Laboratory data

- Ga2Te3 (reinterpreted data, photoemission, 273 K): band gap (experimental) 1.23 eV
- Ba4Ge2SnS8Br2 (orthorhombic): band gap (experimental) 2.07 eV
- CdSe: band gap (experimental) 1.77 eV
- CdFe2O4 (n-type electrode): band gap (experimental) 2.3 eV
- V2O3 (70 K): band gap (experimental) 0.66 eV
- Ne (Fm-3m, fcc): band gap (experimental) 21.69 eV
- GaN (F-43m, zincblende, extrapolated to 0 K, 0 K): band gap (experimental) 3.3 eV
- Cd3P2 (tetragonal, low temperature, from Kane-model analysis, optical measurements): band gap (experimental) 0.56 eV
- CuAlS2 (chalcopyrite, direct, electroreflectance, 300 K): band gap (experimental) 3.49 eV
- AlB12 (α, tetragonal, thermal gap, from data above about 1000 K, intrinsic electrical conductivity): band gap (experimental) 2.2 eV
- GaSb (direct, 300 K): band gap (experimental) 0.73 eV
- CuGaSe2 (film, chalcopyrite, solar cell absorber layer): band gap (experimental) 1.67 eV